Reported measurements

TbFe4B4 (R1+eFe4B4 tetragonal (eta phase), approximate formula, slight rare-earth excess, for Fe, 300 K) was studied experimentally, and its quadrupole splitting equals 0.528 mm/s. As measured, K3Fe(CN)5(H2O)(H2O)7 (for Fe, 298 K) is found to have a quadrupole splitting of 0.8 mm/s. As measured, Cs2FeCl4 (for Fe, 300 K) is found to have a quadrupole splitting of 1.276 mm/s. As measured, Sr0.7Nd0.3Fe10.7Co0.3O19 (P63/mmc, powder, magnetoplumbite, 4f1 site, nominal Fe-deficient composition, for Fe, 298 K) is found to have a quadrupole splitting of 0.17 mm/s.